Laboratory data

composition	electron mass (lab-measured) [m_e]
InSb (averaged value)	0.014